{"formula": "MnO (Fm-3m, rock salt, Hill average of single-crystal constants, 280 K)", "source": "measured", "shear modulus [GPa]": 69}